Measured properties

Task: give the experimental result for Cu2Mn3O8 (monoclinic).
Answer: monoclinic angle β 103 °

Q: What monoclinic angle β has been measured for Nd2Ni5B4 (cell setting with c 0.67648 nm, 298 K)?
A: 126 °.

Q: What monoclinic angle β has been measured for K2.35Cu0.825(Cu3O)2(PO4)4?
A: 91 °.

Q: What monoclinic angle β has been measured for ThPbV2O8 (powder, monazite type)?
A: 105 °.

Q: What monoclinic angle β has been measured for KAl2(AlSi3)O10(OH)2 (muscovite 2M1)?
A: 96 °.

Q: What monoclinic angle β has been measured for AgNbO3 (monoclinic perovskite type)?
A: 91 °.

Q: What monoclinic angle β has been measured for Ga2O3 (β)?
A: 103 °.

Task: give the experimental result for Na2In2GeSe6 (monoclinic).
Answer: monoclinic angle β 109 °

Q: What monoclinic angle β has been measured for Gd(OH)2Cl (1s monoclinic)?
A: 111 °.

Task: give the experimental result for KAsO3 (β).
Answer: monoclinic angle β 96 °

Q: What monoclinic angle β has been measured for NaAl(AsO4)F (durangite, monoclinic, second of two samples)?
A: 115 °.

Q: What monoclinic angle β has been measured for Ca(UO2)2Si2O7(H2O)6 (uranophane)?
A: 97 °.

Q: What monoclinic angle β has been measured for LuCl3(H2O)6 (monoclinic)?
A: 94 °.

Q: What monoclinic angle β has been measured for NH4SbF4?
A: 104 °.

Task: give the experimental result for LaO(OH) (monoclinic).
Answer: monoclinic angle β 108 °

Task: give the experimental result for LiP (monoclinic).
Answer: monoclinic angle β 117 °